Values from experiment

Experiment gives CePdIn (P-62m, Fe2P type) a Néel temperature of 1.8 K. Experiment gives Nd (labelled ordinary) a Néel temperature of 8 K. Experiment gives FeCl2 (zero field, approximate) a Néel temperature of 23.6 K. Experiments find that NpCo2Ge2 (I4/mmm, ThCr2Si2 type) has a Néel temperature of 36 K. Experiment gives Pb2Sr2TbCu3O8 (Tb sublattice ordering) a Néel temperature of 5.3 K. Experiment gives FeTiO3 (R-3, ilmenite, approximate) a Néel temperature of 55 K. Experiment gives BaVF5 (tetragonal, BaFeF5 type) a Néel temperature of 20 K. Experiment gives MnS2 (cubic) a Néel temperature of 48 K. Experiments find that YbBa2Cu3O7 (rare-earth sublattice ordering, independent of oxygen content) has a Néel temperature of 0.35 K. Experiments find that Ta2Co4O9 (P-3c1, corundum type) has a Néel temperature of 21 K. Experiment gives Dy (upper limit of helical phase) a Néel temperature of 178 K. Experiments find that CoMn2O4 has a Néel temperature of 70 K. Experiment gives DyVO3 (perovskite) a Néel temperature of 112 K. Experiments find that SrFeO2.86 has a Néel temperature of 50 K. Experiments find that UN (Fm-3m, NaCl type) has a Néel temperature of 53 K. Experiment gives Tm (onset of sinusoidal c-axis order) a Néel temperature of 53 K. Experiments find that Sm (Sm type, nine-layer, ordering of hexagonal-site layers; cubic-site layers order at 13.8 K) has a Néel temperature of 106 K. Experiments find that Nd (upper of two listed transitions (7.5 and 19 K)) has a Néel temperature of 19 K. Experiments find that CeIn3 has a Néel temperature of 10.4 K. Experiments find that CeTe (Fm-3m, NaCl type, approximate) has a Néel temperature of 2 K. Experiments find that UNiGa3 has a Néel temperature of 39 K. Experiments find that HoNi2B2C (onset of commensurate antiferromagnetic order; incommensurate magnetic order persists up to about 8 K) has a Néel temperature of 5.2 K. Experiments find that Mn3NiN (approximate value, sample possibly nitrogen deficient) has a Néel temperature of 250 K. Experiments find that Co(OH)2 (brucite type, metamagnetic) has a Néel temperature of 10 K. Experiments find that UN0.96C0.04 has a Néel temperature of 29.2 K. Experiments find that Ca3Fe2Si3O12 (Ia-3d, andradite garnet) has a Néel temperature of 11 K. Experiments find that CsNiBr3 (lower of two successive magnetic transitions (TN2)) has a Néel temperature of 11.75 K. Experiment gives Mn0.95V0.05O (Fm-3m, NaCl type, defective oxygen sublattice) a Néel temperature of 155 K. Experiments find that Bi0.9Ba0.1Fe0.9Ti0.1O3 (approximate; weakly ferromagnetic, transition labelled TC) has a Néel temperature of 650 K. Experiments find that TbAlGe (YAlGe type, upper of two antiferromagnetic transitions) has a Néel temperature of 41.5 K. Experiments find that Ho (P63/mmc, hcp, to helical state) has a Néel temperature of 133 K. Experiment gives DyNi2B2C a Néel temperature of 11 K.